By experiment, one obtains for ZrAl (Cmcm, for Al-Al) a bond length of 2.6 Å.
Measurements on XeF6 (solid, within square-pyramidal XeF5+ units of tetrameric polymorphs; fluoride bridges are longer, for Xe-F) yield a bond length of 1.8 Å.